Measured properties

Ag3AsS3 (proustite, E parallel c, along c, 300 K) by measurement -> smallest direct gap 2.16 eV
ZnGeP2 (reflectance spectra, 300 K) by measurement -> smallest direct gap 2.39 eV
SnS (film, vacuum evaporated) by measurement -> smallest direct gap 1.48 eV
GaP (0 K) by measurement -> smallest direct gap 2.88 eV
SnS (approximate value) by measurement -> smallest direct gap 1.3 eV
Si (approximate, Γ'25-Γ15 transition, bulk silicon) by measurement -> smallest direct gap 3.4 eV
Ca0.625Bi0.25MoO4 (ceramic, diffuse reflectance Tauc plot) by measurement -> smallest direct gap 3.07 eV
TlGaS2 (low temperature, exciton peak plus estimated exciton binding energy, optical absorption edge analysis) by measurement -> smallest direct gap 2.62 eV